composition	refractive index (measured)
NiSeO4(H2O)6 (at 656 nm, along c)	1.5089
CaMgSi2O6 (at 589 nm, diopside, least principal value)	1.67
Al7O3(BO3)(SiO4)3 (Pnma, at 589 nm, dumortierite, middle principal value)	1.722
NaAlSi3O8 (at 589 nm, albite (low), greatest principal value)	1.538
NaAl3(PO4)2(OH)4 (at 589 nm, brazilianite, least principal value)	1.598
As2S3 (amorphous, glass)	2.35
S (at 589 nm, orthorhombic (rhombic), greatest principal value)	2.2405
K (at 589 nm)	0.058
SiO2 (amorphous, at 589 nm, lechatelierite (silica glass))	1.46
Ca6Al2(SO4)3(OH)12(H2O)24 (at 589 nm, ettringite, in the basal plane)	1.491
Al23O27N5 (at 9.993e+07 nm, ALON, microwave, at 3 GHz)	3.046
CaB2O4(H2O)2 (P21/c, at 589 nm, uralborite, middle principal value)	1.609